Laboratory data

compound & method & isomer shift [mm/s] \\
\hline
KAuBr4(H2O)2 (relative to 197Pt/Pt source, for Au, 4.2 K) & experiment & 0.56 \\